NH4NiF3 (6H) by measurement -> Curie temperature 150 K
Gd (P63/mmc, hcp) by measurement -> Curie temperature 292.7 K